According to lab measurements, XeF2IF5 (for Xe-F) has a bond length of 2.02 Å.
According to lab measurements, H2O (ice, across O-H...O hydrogen bond, for O-O) has a bond length of 2.76 Å.
According to lab measurements, TaS2 (CdX2 type, for Ta-S) has a bond length of 2.468 Å.
In the laboratory, CuInO2 (R-3m, delafossite, for In-O) shows a bond length of 2.172 Å.
In the laboratory, Bi (rhombohedral, for Bi-Bi, 298 K) shows a bond length of 3.07 Å.
In the laboratory, NdSr2Mn2O7 (polycrystal, apical Mn-O(2), for Mn-O, 298 K) shows a bond length of 2.01 Å.
According to lab measurements, GaMo4S8 (F-43m, for Ga-S) has a bond length of 2.28 Å.
According to lab measurements, FePO4 (heterosite (delithiated olivine), average Fe-O length, for Fe-O) has a bond length of 2.04 Å.
In the laboratory, Co(NH3)5(S2O3)Cl(H2O) (Pnma, shorter of two S-O distances, for S-O) shows a bond length of 1.441 Å.
In the laboratory, Co2SiO4 (Fd-3m, spinel, octahedral site, for Co-O) shows a bond length of 2.103 Å.
In the laboratory, Be (for Be-Be, 298 K) shows a bond length of 2.226 Å.
According to lab measurements, SiO2 (amorphous, for Si-O, 298 K) has a bond length of 1.608 Å.
In the laboratory, CsBr (8-coordinated, for Cs-Br) shows a bond length of 3.71 Å.
According to lab measurements, Ga4GeO8 (C2/m, α, mean in GaO6 octahedron, for Ga-O) has a bond length of 1.99 Å.
According to lab measurements, Ba2YCu3O6.5 (Cu(2)-O(2), plane copper site, for Cu-O) has a bond length of 1.9366 Å.
In the laboratory, CaSn(BO3)2 (R-3, nordenskioldite, dolomite type, for Sn-O) shows a bond length of 2.048 Å.